Laboratory data

When BaY2F8 (along b, 202 K) is measured, the thermal conductivity is 4.9 W/(m K).
When Ag (1200 K) is measured, the thermal conductivity is 361 W/(m K).
Researchers measured Si (bulk) and found that its thermal conductivity is 150 W/(m K).
Researchers measured TiNiSn (F-43m, half-Heusler, lattice part, as cast, electronic part subtracted by Wiedemann-Franz, 298 K) and found that its thermal conductivity is 6.9 W/(m K).
When MgO (Fm-3m, NaCl structure) is measured, the thermal conductivity is 37 W/(m K).
Researchers measured CaSO4 (anhydrite, k33 tensor component, 298 K) and found that its thermal conductivity is 5.9 W/(m K).
When TlAgTe (polycrystal, total, hot-pressed pellet, 90% dense) is measured, the thermal conductivity is 0.25 W/(m K).
Researchers measured Al2O3 (α, dense, 973 K) and found that its thermal conductivity is 7.53 W/(m K).
Researchers measured BeO (293.2 K) and found that its thermal conductivity is 217.5 W/(m K).
Researchers measured Cu (commercially pure, 273 K) and found that its thermal conductivity is 381.9 W/(m K).
Researchers measured CrN (zero porosity, 293 K) and found that its thermal conductivity is 11.9 W/(m K).
Researchers measured CsBr (300 K) and found that its thermal conductivity is 0.94 W/(m K).
Researchers measured SiC (ceramic, pressureless sintered, density 3.1 g/cm3, 293 K) and found that its thermal conductivity is 46 W/(m K).
Researchers measured Sr (1000 K) and found that its thermal conductivity is 26 W/(m K).
When Ge (250 K) is measured, the thermal conductivity is 74.9 W/(m K).
Researchers measured UO2 (298 K) and found that its thermal conductivity is 8.68 W/(m K).
Researchers measured BeO (1400 K) and found that its thermal conductivity is 25 W/(m K).
Researchers measured FeSi2 (β, lattice part, n-type, 300 K) and found that its thermal conductivity is 4 W/(m K).
When Ag (173 K) is measured, the thermal conductivity is 419 W/(m K).
When ZrSiO4 (ceramic, dense, fine-grained, typical value, 298 K) is measured, the thermal conductivity is 8 W/(m K).
When TlInTe2 (lattice part, 673 K) is measured, the thermal conductivity is 0.31 W/(m K).
Researchers measured Cu2GeS3 (polycrystal, 298 K) and found that its thermal conductivity is 1.2 W/(m K).
When NbN (Fm-3m, NaCl type) is measured, the thermal conductivity is 16 W/(m K).
Researchers measured W2C (ceramic, pressed and sintered, 293 K) and found that its thermal conductivity is 36 W/(m K).